## Sn (β, relative to Ni21Sn2B6 (Sn119) source, for Sn, 80 K)
Lab-measured results
isomer shift: 1.05 mm/s